Reported measurements

- Al (298 K): volume thermal expansion coefficient (experimental) 70.8 10⁻⁶/K
- Se (three times linear coefficient): volume thermal expansion coefficient (experimental) 111 10⁻⁶/K
- Na0.56Ca0.44Al1.44Si2.56O8 (plagioclase, 293 K): volume thermal expansion coefficient (experimental) 13 10⁻⁶/K
- CaCO3 (R-3c, calcite, 300 K): volume thermal expansion coefficient (experimental) 19.3 10⁻⁶/K
- K2CrO4 (Pnma, orthorhombic, 273 to 373 K): volume thermal expansion coefficient (experimental) 113.4 10⁻⁶/K
- H2O (ice, 273 K): volume thermal expansion coefficient (experimental) 153 10⁻⁶/K
- KI (295 K): volume thermal expansion coefficient (experimental) 123 10⁻⁶/K
- Al2SiO5 (andalusite, natural sample, 298 to 1273 K): volume thermal expansion coefficient (experimental) 24.8 10⁻⁶/K